Reported measurements

CaSnO3 (ceramic, sample density 5.08 g/cm3, water absorption 0.57%, 337.4 K) was studied experimentally, and its thermal conductivity equals 0.03 W/(cm K).